Q: What Debye temperature has been measured for Y (calorimetric)?
A: 230 K.

Task: give the experimental result for TiO (cubic).
Answer: Debye temperature 612 K

Q: What Debye temperature has been measured for ZnSnAs2 (calorimetric, 290 K)?
A: 232 K.

Task: give the experimental result for C (diamond, 298 K).
Answer: Debye temperature 1870 K